compound, source, superconducting temperature [K]
"Cd (crystalline bulk element, uncharged)", experimental, 0.52
"Tl2Ba2Ca2Cu3O10 (I4/mmm, Tl2223)", experimental, 120
"Nb3Ge (Pm-3n, A15, neutron-irradiated to 3.4e19 n/cm2, order parameter 0.46)", experimental, 4.4
PbS3Ta, experimental, 3
UPd2Al3 (hcp), experimental, 2
"Mo23.75Re23.75Ru23.75Rh23.75Ti5 (P63/mmc, hcp)", experimental, 3.6
"TlBa2CaCu2O7 (P4/mmm, highest Tc)", experimental, 103
"Re0.945Os0.055 (solid solution, composition approximate, maximum of Tc curve)", experimental, 1.93
Mo6S8 (hR15), experimental, 1.85
"Zr0.70Rh0.30 (amorphous, as-prepared, not annealed)", experimental, 4.01
"RuSr2GdCu2O8 (polycrystal, midpoint of broad resistive transition)", experimental, 44.3
Pb, experimental, 7.18
Nb0.17Ta0.83, experimental, 4.65
"(Nb0.9Mo0.1)3Al (Pm-3n, Cr3Si type)", experimental, 11.4
"Re0.83Ti0.17 (I-43m, A12)", experimental, 5.1
Y2I2C2, experimental, 10